Laboratory data

[measured] Fe2O3 (R-3c, hematite, natural hematite in weathered trachyte, for Fe, 293 K): hyperfine field = 50.4 T
[measured] Lu2Fe14B (transferred field at B site, at maximum NMR intensity, domain-wall signal, for B): hyperfine field = 3.16 T
[measured] La2Co14B (16k1 site, for Co, along c, 4.2 K): hyperfine field = 15.65 T
[measured] HgCr2Se4 (Fd-3m, spinel, A site, for Hg, 10 K): hyperfine field = 41.6 T
[measured] Fe (Fm-3m, γ (fcc), γ-iron precipitates in copper, for Fe, 4.2 K): hyperfine field = 2.7 T
[measured] GdCu6Al6 (I4/mmm, ThMn12 type, for Gd): hyperfine field = 24.6 T
[measured] CeCo3.8Fe0.2B (2c site, for Co, 4.2 K): hyperfine field = 0.3 T
[measured] Fe2O3 (R-3c, polycrystal, hematite, for Fe, 4.2 K): hyperfine field = 53.8 T